Laboratory data

composition	bond length (lab-measured) [Å]
POCl3 (for P-Cl)	1.97
MnS (P63mc, wurtzite (B4), for Mn-S)	2.427
Tl0.33TaSe2 (for Tl-Se)	3.234
Pd (Fm-3m, fcc, for Pd-Pd)	2.73
Fe2O3 (single-shell average Fe-O distance, for Fe-O)	1.95
YBa2Cu3O6.96 (Pmmm, powder, orthorhombic, Ba-O4 bond, for Ba-O, 296 K)	2.745
Mg6.6Fe0.4(SiO4)3F(OH) (Pnma, humite, mean over Si2 tetrahedron, for Si-O)	1.627
MnCl2(H2O)2 (shorter Mn-Cl1' bond in octahedron, for Mn-Cl)	2.515
Ni81B19 (amorphous, for Ni-Ni)	2.52
NbCl4 (C2/m, monoclinic, metal-metal distance, for Nb-Nb)	3.06
PdO (P42/mmc, tetragonal, for Pd-O)	2.0237
PdTe2 (CdX2 type, for Pd-Te)	2.693
N2H5Br (C2/c, for N-N)	1.45
P (γ-P4, within P4 molecules, low-temperature phase, for P-P)	2.17
KN2H3BH3 (P21, for N-N, 298 K)	1.463
CuF2 (P21/c, rutile-type P21/c, short bonds of 4+2 coordination, for Cu-F)	1.9
LiMn2O4 (Fd-3m, spinel, 6 equal bonds, for Mn-O)	1.96
KNa3Al4Si4O16 (P63, nepheline, mean of T1 tetrahedron, for Al-O)	1.713
BiBr3 (α, three nearest neighbours, for Bi-Br)	2.66
K3Cr(CN)3(O2)2 (P2/c, monoclinic, longer of two Cr-O distances, for Cr-O)	1.9
K (Im-3m, bcc, for K-K)	4.54
AlSb (F-43m, zincblende, from lattice constant, for Al-Sb, 298 K)	2.657
K2Mo8O16 (Mo(1)-O(8), regular clusters, for Mo-O)	1.974
Si (for Si-Si)	2.33